Measured properties

Task: give the experimental result for Al0.3Fe1.7O3 (R-3c, D5_1).
Answer: unit cell a = 4.99 Å, c = 13.64 Å

Q: What unit cell has been measured for TiO2 (I4/m, TiO2-H (hollandite))?
A: a = 10.18 Å, c = 2.97 Å.

Task: give the experimental result for Pb6(TeO3)5(SO3S) (hexagonal).
Answer: unit cell a = 10.249 Å

Task: give the experimental result for Sr(In0.5Re0.5)O3 ((NH4)3FeF6 type).
Answer: unit cell a = 8.071 Å

Task: give the experimental result for PbSc0.5Nb0.5O3 (perovskite, cubic or pseudocubic cell).
Answer: unit cell a = 4.08 Å

Task: give the experimental result for Au7Ga2 (P-62m, β, Au7Ga2 type).
Answer: unit cell a = 7.724 Å

Q: What unit cell has been measured for RbInP2O7 (NaFeP2O7 (I) type)?
A: a = 7.539 Å, b = 10.402 Å, c = 8.482 Å.

Task: give the experimental result for In2TeO6 (hexagonal).
Answer: unit cell a = 8.883 Å, c = 4.822 Å

Q: What unit cell has been measured for K2UO4 (I4/mmm, K2MgF4 type)?
A: a = 4.335 Å, c = 13.1 Å.

Task: give the experimental result for CoSi2 (Fm-3m, C1).
Answer: unit cell a = 5.35 Å

Task: give the experimental result for ZrTe5 (powder, HfTe5 type, 293 K).
Answer: unit cell a = 3.987 Å, b = 14.53 Å, c = 13.724 Å

Q: What unit cell has been measured for AgBiS2 (Fm-3m, B1, modification above 210 C)?
A: a = 5.64 Å.

Task: give the experimental result for (ZrO2)0.9(Sc2O3)0.1 (Fm-3m, cubic fluorite-type).
Answer: unit cell a = 5.085 Å

Q: What unit cell has been measured for Sr10(CrO4)3(SiO4)3F2 (P63/m, apatite)?
A: a = 9.9 Å, c = 7.409 Å.

Q: What unit cell has been measured for Tl2S (R3, distorted anti-CdI2 type, synthetic)?
A: a = 12.2 Å, c = 18.17 Å.

Q: What unit cell has been measured for Ce0.95Ca0.05O1.95 (Fm-3m, powder, fluorite)?
A: a = 5.415 Å.